Tl2S has a 1.2 eV band gap.

The band gap in Tl2Sn2S5 amounts to 1.17 eV.

Consider CdTl2SnSe4, which has a band gap of 1.39 eV.

Eg(TlBr) = 2.68 eV.